Experimental results

Task: give the experimental result for (NH4)2MgH2(PO4)2(H2O)4 (schertelite).
Answer: density 1.83 g/cm³

Q: What density has been measured for BaGd2Se4 (Pnma, CaFe2O4 type)?
A: 6.21 g/cm³.

Task: give the experimental result for Cs2SO4 (Pnma, orthorhombic).
Answer: density 4.243 g/cm³

Task: give the experimental result for Na2UF6 (β2, hexagonal).
Answer: density 5.74 g/cm³

Q: What density has been measured for Mo2C (hexagonal close-packed)?
A: 9.18 g/cm³.

Q: What density has been measured for EuCl2?
A: 4.88 g/cm³.

Q: What density has been measured for Ca5Pb9MnSi9O33 (ganomalite, calculated from unit cell)?
A: 5.69 g/cm³.

Q: What density has been measured for (NH4)2S2O3 (C2/m)?
A: 1.68 g/cm³.